[measured] H2O (P63/mmc, polycrystal, ice Ih, isothermal, converted from adiabatic, 260 K): bulk modulus = 9 GPa
[measured] CaCO3 (R-3c, calcite, aggregate average from elastic constants): bulk modulus = 76.1 GPa